B (α-tetragonal (tetragonal I), mean between B12 icosahedra, for B-B) | measured | bond length 1.68 Å
YBa2Cu3O7 (orthorhombic, Cu(1)-O(4) bond, for Cu-O) | measured | bond length 1.9433 Å
Ba1.14Mo8O16 (Mo1-O4 edge, distorted cluster, for Mo-O) | measured | bond length 2.079 Å
NbSe3 (P21/m, NbSe3 type, monoclinic, Nb I-Se(1), cap, for Nb-Se) | measured | bond length 2.726 Å